Laboratory data

| composition | zone-centre LO phonon [meV], lab-measured |
|---|---|
| AgBr (low temperature) | 17 |